{"formula": "H2O (P63/mmc, ice Ih, 153.15 K)", "source": "measured", "density [g/cm³]": 0.9305}
{"formula": "CdI2 (P63mc)", "source": "measured", "density [g/cm³]": 5.67}
{"formula": "Se (α, monoclinic, 298 K)", "source": "measured", "density [g/cm³]": 4.389}
{"formula": "KSbS2 (C2/c)", "source": "measured", "density [g/cm³]": 3.19}
{"formula": "B4C (polycrystal, pyrolytic deposit, slightly boron-rich)", "source": "measured", "density [g/cm³]": 2.51}
{"formula": "As2S3 (amorphous, bulk glass, type B)", "source": "measured", "density [g/cm³]": 3.15}
{"formula": "Si3N4 (P63/m, β, observed density)", "source": "measured", "density [g/cm³]": 3.192}
{"formula": "Pt (platinum, cubic)", "source": "measured", "density [g/cm³]": 21.5}
{"formula": "Al2O3 (fibre)", "source": "measured", "density [g/cm³]": 3.97}
{"formula": "Zr(HPO4)2(H2O) (α)", "source": "measured", "density [g/cm³]": 2.72}
{"formula": "U (Cmcm, α, 123 K)", "source": "measured", "density [g/cm³]": 19.21}
{"formula": "Rb4GeP4S12 (monoclinic)", "source": "measured", "density [g/cm³]": 2.669}
{"formula": "Pb3(CO3)2(OH)2 (hydrocerussite, 298 K)", "source": "measured", "density [g/cm³]": 6.8}
{"formula": "(NH4)2PdCl6 (Fm-3m, I1_1 cubic)", "source": "measured", "density [g/cm³]": 2.418}
{"formula": "VO (Fm-3m, B1)", "source": "measured", "density [g/cm³]": 5.76}
{"formula": "K2WO4(H2O)2 (monoclinic)", "source": "measured", "density [g/cm³]": 3.113}